Experimental results

Q: What static permittivity has been measured for Ba0.85Ca0.1Sr0.05Zr0.1Ti0.9O3 (ceramic)?
A: 2670.

Task: give the experimental result for Se (at 3 GHz, 298 K).
Answer: static permittivity 10

Task: give the experimental result for Al2O3 (ceramic, 99.9% purity).
Answer: static permittivity 9.9

Task: give the experimental result for Bi4(GeO4)3 (I-43d, eulytite, 298 K).
Answer: static permittivity 16

Q: What static permittivity has been measured for Al2O3 (ceramic, alumina, at 10 GHz)?
A: 9.7.

Task: give the experimental result for PbZn0.31Nb0.62Ti0.07O3 (rhombohedral perovskite, constant stress, poled along [001], along [001]).
Answer: static permittivity 5620

Q: What static permittivity has been measured for Sr(Nd0.5Nb0.5)O3 (ceramic, at 8.1 GHz)?
A: 30.

Q: What static permittivity has been measured for Li2WO4 (ceramic, microwave frequency)?
A: 5.5.

Task: give the experimental result for KAl2(AlSi3O10)(OH)2 (muscovite, ruby mica, at 100 Hz to 3 kHz, 299 K).
Answer: static permittivity 5.4

Q: What static permittivity has been measured for Pb(Mg0.16667Nb0.33333Ti0.5)O3 (film, randomly oriented sputtered film, at 1 kHz, 298 K)?
A: 1300.

Task: give the experimental result for TlInS2 (approximate, weakly dependent on temperature and frequency, along c).
Answer: static permittivity 16

Task: give the experimental result for Sr0.5Ba0.5Nb2O6 (constant stress (free), along polarisation direction, along c).
Answer: static permittivity 400

Q: What static permittivity has been measured for Si3N4 (ceramic, at 1 MHz, spherical filler, 298 K)?
A: 8.3.

Q: What static permittivity has been measured for Ba3MgTa2O9 (ceramic, at microwave frequency, about 10 GHz)?
A: 24.

Q: What static permittivity has been measured for PbZr0.75Ti0.25O3 (ceramic, doped with 1 mol% Nb2O5)?
A: 380.

Task: give the experimental result for Ba0.97La0.02(Mg0.5W0.5)O3 (ceramic, at microwave frequency).
Answer: static permittivity 20

Q: What static permittivity has been measured for CaMoO4 (ceramic, microwave, sintered with Y2O3-Li2O aid at 775 C)?
A: 9.5.

Q: What static permittivity has been measured for MgNb2O6 (at 5-500 kHz, along c, 298 K)?
A: 32.

Q: What static permittivity has been measured for Pb(Zn0.3333Nb0.6667)0.93Ti0.07O3 (perpendicular to [001] poling axis, constant stress, multidomain, in the basal plane, 298 K)?
A: 3000.

Task: give the experimental result for Ni3B7O13I (eps11, along a, 260 K).
Answer: static permittivity 14

Q: What static permittivity has been measured for AlN (ceramic, at 8.5 GHz)?
A: 8.5.

Task: give the experimental result for Si (Fd-3m, diamond, clamped, 298 K).
Answer: static permittivity 12

Task: give the experimental result for SiO1.11N0.455 (amorphous, film, at 1 MHz).
Answer: static permittivity 6.5

Q: What static permittivity has been measured for Ba3La2Ti2NbTaO15 (ceramic, at microwave frequency)?
A: 46.

Task: give the experimental result for ZnSe (F-43m, zincblende).
Answer: static permittivity 8.1

Task: give the experimental result for SiO2 (amorphous, fused silica, at 10 GHz, 298 K).
Answer: static permittivity 3.8

Task: give the experimental result for NiNb2O6 (5-500 kHz, along a, 298 K).
Answer: static permittivity 16

Q: What static permittivity has been measured for Ba0.92Ca0.08TiO3 (ceramic, poled, K3 along poling axis, along c, 298 K)?
A: 1240.

Task: give the experimental result for Ge (typical value, low audio frequency, 298 K).
Answer: static permittivity 16

Task: give the experimental result for ZnO (along c).
Answer: static permittivity 9

Task: give the experimental result for PbZrO3 (approximate, antiferroelectric state, 473 K).
Answer: static permittivity 100

Q: What static permittivity has been measured for PbSe?
A: 284.